V0.5Pt0.5O2 (P42/mnm, powder, rutile) by measurement -> unit cell a = 4.503 Å, c = 3.051 Å
Y7O6F9 (7F orthorhombic fluorite superstructure) by measurement -> unit cell a = 5.42 Å, b = 38.58 Å, c = 5.527 Å
DyCo3H1.06 (R-3m, powder, PuNi3 type) by measurement -> unit cell a = 5.001 Å, c = 26 Å
Cu3Mo6S8 (rhombohedral Chevrel phase) by measurement -> unit cell a = 9.72 Å, c = 10.213 Å
NdMg3 (Fm-3m, powder, BiF3 type) by measurement -> unit cell a = 7.363 Å
Ho2S3 (δ) by measurement -> unit cell c = 10.15 Å
GeAsSe (orthorhombic) by measurement -> unit cell c = 11.687 Å
HgBa2Ca3Cu4O10 (P4/mmm) by measurement -> unit cell a = 3.858 Å, c = 19.011 Å
Sn2P2S6 (monoclinic, second modification) by measurement -> unit cell a = 6.513 Å
Fe3O4 (Fd-3m, magnetite, natural crystal, near end-member composition) by measurement -> unit cell a = 8.395 Å
CdTl2SiTe4 (tetragonal) by measurement -> unit cell a = 8.412 Å, c = 7.029 Å
Bi2Sr2CaCu2O8 (film, 2212, from the (002) reflection only, oxygen content not determined, film annealed at 770 C) by measurement -> unit cell c = 30.6 Å
La0.5Ba0.5TiO3 (powder, orthorhombic perovskite, Ibmm) by measurement -> unit cell a = 5.578 Å, b = 5.629 Å, c = 7.92 Å
Al2(PO4)(SO4)(OH)(H2O)9 (sanjuanite, monoclinic) by measurement -> unit cell a = 13.916 Å, b = 17.242 Å, c = 6.112 Å
Au4V (Fm-3m, disordered fcc, disordered) by measurement -> unit cell a = 4.04 Å
Fe3W3C (complex cubic, 298 K) by measurement -> unit cell a = 11.09 Å
RhNbO4 (P42/mnm, rutile type) by measurement -> unit cell a = 4.7 Å, c = 3.019 Å
Li (293 K) by measurement -> unit cell a = 3.509 Å
ZnS (298 K) by measurement -> unit cell a = 5.409 Å
TiSeTe (P-3m1, CdI2 type) by measurement -> unit cell a = 3.651 Å, c = 6.317 Å
AgI (α) by measurement -> unit cell a = 5.034 Å
CeK(PO3)4 (type III) by measurement -> unit cell a = 7.278 Å, b = 8.478 Å, c = 8.037 Å
Ca6Si6O17(OH)2 (xonotlite) by measurement -> unit cell a = 17.03 Å, b = 7.356 Å, c = 7.007 Å
Cu3AsS4 (I-42m) by measurement -> unit cell c = 10.44 Å
Cu22Sn9SbS32 (polycrystal, cubic) by measurement -> unit cell a = 10.837 Å
Pb2Li(PO3)5 (P2/n setting) by measurement -> unit cell a = 12.289 Å, b = 9.689 Å, c = 5.523 Å
MnO2 (rutile) by measurement -> unit cell c = 2.896 Å
Ce2S3 (I41/acd, β) by measurement -> unit cell a = 15.3 Å, c = 20.29 Å
NdBrH2 (R-3m) by measurement -> unit cell a = 3.923 Å, c = 31.32 Å
BaPtSb (P-6m2, ordered AlB2 type) by measurement -> unit cell a = 4.535 Å, c = 4.884 Å
Ba2DySbO6 (Fm-3m, cubic) by measurement -> unit cell a = 8.431 Å
Pb(OH)Cl (laurionite) by measurement -> unit cell a = 9.72 Å, b = 4.06 Å, c = 7.11 Å